{"formula": "CdTe (unclamped, 298 K)", "source": "measured", "Pockels coefficient [pm/V]": 6.8}
{"formula": "KNbO3 (at 633 nm, r51, unclamped, absolute value, ferroelectric mm2 phase)", "source": "measured", "Pockels coefficient [pm/V]": 105}
{"formula": "LiNbO3 (at 1150 nm, trigonal 3m, rc = r33 - (no/ne)^3 r13, unclamped)", "source": "measured", "Pockels coefficient [pm/V]": 19}
{"formula": "ZnO (at 633 nm, r13, clamped)", "source": "measured", "Pockels coefficient [pm/V]": -1.4}
{"formula": "NH4H2PO4 (r63, high frequency (clamped))", "source": "measured", "Pockels coefficient [pm/V]": 5.5}
{"formula": "LiNbO3 (at 633 nm, r51, clamped (high frequency))", "source": "measured", "Pockels coefficient [pm/V]": 28}
{"formula": "K3Li2Nb5O15 (tetragonal, r13)", "source": "measured", "Pockels coefficient [pm/V]": 8.9}
{"formula": "BaTiO3 (at 546 nm, tetragonal, effective rc = r33-(n1/n3)^3 r13, clamped)", "source": "measured", "Pockels coefficient [pm/V]": 23}
{"formula": "LiTaO3 (ferroelectric, 3m, r51 = r42, clamped)", "source": "measured", "Pockels coefficient [pm/V]": 20}
{"formula": "BaTiO3 (tetragonal perovskite (4mm), r42 = r51)", "source": "measured", "Pockels coefficient [pm/V]": 1640}
{"formula": "Ba0.25Sr0.75Nb2O6 (at 633 nm, effective rc = r33-(no/ne)^3 r13, clamped)", "source": "measured", "Pockels coefficient [pm/V]": 1090}
{"formula": "GaAs (F-43m, at 3390 nm, zincblende, r41, unclamped)", "source": "measured", "Pockels coefficient [pm/V]": 1.24}